Laboratory data

formula	unit cell (experimental)
TiO2 (α-PbO2 type, orthorhombic)	a = 4.55 Å, b = 5.47 Å, c = 4.9 Å
YBa2Cu3O6.58 (ortho-II)	c = 11.729 Å
Y2Co14B	a = 8.6 Å, c = 11.71 Å
CoGeTe (orthorhombic)	c = 11.129 Å
NH4Cl (CsCl type, form stable below 184 C)	a = 3.86 Å
IrMg2B1.65 (B content from refined site occupancies)	a = 8.58 Å, b = 4.846 Å, c = 6.836 Å
Sr0.95La0.05F2.05 (Fm-3m, fluorite)	a = 5.787 Å
Tb2O3 (monoclinic B-type)	c = 8.725 Å
Ca2(SO4)(CO3)(H2O)4 (rapidcreekite)	a = 15.517 Å, b = 19.226 Å, c = 6.165 Å
SrBPO5 (hexagonal)	a = 6.857 Å
AgHgSI (high-temperature modification, orthorhombic)	a = 7.732 Å
Lu3Fe5O12 (Ia-3d, garnet)	a = 12.245 Å
NdCu3Ru4O12 (Im-3, perovskite-type)	a = 7.455 Å
ZnIn2Se4 (tetragonal)	a = 5.71 Å
Sm5Si3O12N (P63, apatite type)	a = 9.517 Å, c = 6.981 Å
Bi2S3 (bismuthinite)	a = 3.985 Å, b = 11.163 Å, c = 11.314 Å
FeCl2 (R-3m, CdCl2 type)	c = 17.536 Å
Te2MoO7 (α)	a = 4.286 Å, b = 8.618 Å, c = 15.945 Å
CsAuCl4 (monoclinic)	a = 9.596 Å, b = 6.252 Å, c = 14.066 Å
Zn5(OH)8Br2	a = 6.33 Å, c = 22.4 Å
BaAl11O16N (hexagonal)	a = 5.602 Å
PbTiS3 (monoclinic)	a = 5.82 Å
PoO2 (Fm-3m, α, fluorite)	a = 5.687 Å
Pb(Cd0.5W0.5)O3 (monoclinic)	a = 4.15 Å, b = 4.101 Å, c = 4.15 Å
Ge (cubic)	a = 5.646 Å
ZnV2O4 (Fd-3m, spinel)	a = 8.436 Å
NaNbO3 (powder, orthorhombic, Pmc21, 523 K)	a = 7.807 Å, b = 5.528 Å, c = 5.564 Å
Na2Ca(SO4)2(H2O)1.5 (antofagastaite)	a = 6.46 Å, b = 6.87 Å, c = 9.469 Å
C (film, graphene, epitaxial on Si-face SiC)	a = 2.45 Å
Mo2B (tetragonal)	a = 5.547 Å, c = 4.739 Å
Hf3Ni2Si3 (orthorhombic)	a = 3.831 Å, b = 9.862 Å, c = 13.003 Å
Pb2.2Mo15Se19 (P63/m, In3Mo15Se19 type, Pb content approximate)	a = 9.62 Å, c = 19.61 Å